Values from experiment

## TiO2 (I41/amd, film, anatase, sputtered)
Lab-measured results
optical gap: 3.2 eV

## SnS2 (film, hexagonal, direct-allowed plot, 1700 nm thick film, Tauc plot)
Lab-measured results
optical gap: 2.44 eV

## Na4C60 (fcc monomeric, optical conductivity)
Lab-measured results
optical gap: 0.25 eV

## Cu2O (film, direct, film S5 of increasing thickness series, Tauc plot)
Lab-measured results
optical gap: 2.11 eV